Values from experiment

Experiments find that KBr (Fm-3m, NaCl structure) has a zone-centre LO phonon of 168 cm⁻¹.